formula	density (lab-measured) [g/cm³]
PbS (galena)	7.6
Ni0.921Sn0.079 (furnace-cooled from 1273 K, 293 K)	8.88
BaSm2Se4 (Pnma, CaFe2O4 type)	6
Tm (293 K)	9.332
Rb2CrCl3Br	3.26
CaSiO3 (β (wollastonite))	2.9
Zn43Sb57 (amorphous, bulk, made by solid-state amorphization of quenched high-pressure phase)	6.3
Al2SiO5 (sillimanite, natural crystals from Kenya, specific gravity)	3.27
LiLu(SO4)2	3.52
Xe (Fm-3m, fcc, 0 K)	3.781
Gd2Co17	8.91
LaF3 (P-3c1, hexagonal)	5.94
PtFe (equiatomic permanent-magnet alloy)	15.5
ZrC0.957 (Fm-3m, NaCl type)	6.66
Mg2SiO4 (Pnma, olivine, printed as specific gravity)	3.22
ErAlSi (I41/amd, powder, α-ThSi2 type, X-ray density)	5.689
K2Ca(SO4)2(H2O) (syngenite, listed as specific gravity)	2.6
FeAsS (arsenopyrite, approximate specific gravity of mineral)	6
Ba3ZnNb2O9 (P-3m1, 1:2 ordered hexagonal perovskite, theoretical density from lattice parameters)	6.511
LiCoVO4 (Fd-3m, powder, spinel, X-ray density)	4.24
GaN	6.11
Ca2Al2.31Fe0.69Si3O13H (epidote, natural crystal, 23 mol% Fe end-member)	3.386
NdN	7.69
B(OH)3 (specific gravity)	1.479
TiN (Fm-3m, NaCl type, theoretical density from lattice constant, 298 K)	5.398
Pu (ε, bcc)	16.51
Ti (metal fibre)	4.51
Li2B4O7(H2O)3	1.88
PtAs2 (sperrylite, specific gravity of mineral)	10.5
Fe3O4 (magnetite, specific gravity of mineral)	5.2
PbTe (Fm-3m, rock-salt, 300 K)	8.2
Hf3N4 (cubic (c-Hf3N4))	13.06